Researchers measured Tc and found that its melting point is 2443 K.
Researchers measured WC (hexagonal) and found that its melting point is 3050 K.
When NaFeO2 (γ) is measured, the melting point is 1620 K.
When H2O (ice, melting or triple point) is measured, the melting point is 273.1 K.